Laboratory data

[lab-measured] Mg1.84Fe0.15SiO4 (Pnma, olivine): density = 3299 kg/m³
[lab-measured] Pt (293 K): density = 21450 kg/m³
[lab-measured] Si3N4 (whisker): density = 3183 kg/m³
[lab-measured] MgCl2(H2O)12 (monoclinic): density = 1240 kg/m³
[lab-measured] Pt (298 K): density = 21470 kg/m³
[lab-measured] Si3N4 (298 K): density = 3190 kg/m³
[lab-measured] SiC (ceramic, commercial grade SiC-N): density = 3200 kg/m³
[lab-measured] Cu (Fm-3m, fcc, 293 K): density = 8960 kg/m³
[lab-measured] Nb (800 K): density = 8470 kg/m³
[lab-measured] EuO (Fm-3m, B1 (NaCl)): density = 8122 kg/m³
[lab-measured] Ar (fcc): density = 1656 kg/m³
[lab-measured] PbTe (cubic, 300 K): density = 8219 kg/m³
[lab-measured] Na2SO4 (orthorhombic, 298 K): density = 2680 kg/m³
[lab-measured] As (gray): density = 5735 kg/m³
[lab-measured] Si (600 K): density = 2320 kg/m³
[lab-measured] B4C (R-3m, B4C type): density = 2512 kg/m³